Reported measurements

When Ag (very pure, 573 K) is measured, the thermal conductivity is 406 W/(m K).

When Cu (80 K) is measured, the thermal conductivity is 560 W/(m K).

Researchers measured Ir (600 K) and found that its thermal conductivity is 138 W/(m K).

When Al2SiO5 (andalusite, crystal orientation unknown, 273 K) is measured, the thermal conductivity is 11 W/(m K).

Researchers measured Al6Si2O13 (ceramic, mullite, 3-10% porosity, 373 K) and found that its thermal conductivity is 5.5 W/(m K).

Researchers measured Ti (commercially pure) and found that its thermal conductivity is 16.3 W/(m K).

Researchers measured ZrSiO4 (I41/amd, zircon, 1473 K) and found that its thermal conductivity is 4 W/(m K).

When Cr (1200 K) is measured, the thermal conductivity is 62 W/(m K).